Measured properties

In the laboratory, KH2AsO4 (I-42d, tetragonal, 298 K) shows an elastic constant C44 of 12 GPa.

According to lab measurements, ZnO has an elastic constant C44 of 42.3 GPa.